Reported measurements

| composition | density [g/cm³], experimental |
|---|---|
| Mo (fibre, 25 um diameter) | 10.2 |
| ThSi2 (I41/amd, α) | 7.96 |
| BaCa4Si15O35(H2O)11 (macdonaldite) | 2.27 |
| Y2S3 (monoclinic) | 3.87 |
| ThO2 (cubic) | 10 |
| CoAs3 (Im-3, skutterudite, 298 K) | 6.82 |
| Co4Zr | 8.3 |
| Na2B4O7(H2O)10 (borax, specific gravity of mineral) | 1.7 |